Measured properties

| compound | static permittivity, experimental |
|---|---|
| Li0.4825Co0.035Fe2.4825O4 (ceramic, spinel, at 15 MHz, sintered at 900 C) | 13.6 |
| PbTe (Fm-3m, rock-salt, 300 K) | 412 |
| GaAs (cubic) | 13.5 |
| Pb0.75Ca0.25Al0.5Nb0.5O3 (ceramic, perovskite, at microwave frequencies) | 35 |
| SiO2 (amorphous, film, thermal oxide) | 3.8 |
| SrCl2(H2O)6 | 8.5 |
| Al2O3 (R-3c, sapphire, at 1 MHz) | 10.5 |
| Y2BaCu0.25Zn0.75O5 (ceramic, microwave frequency) | 15.2 |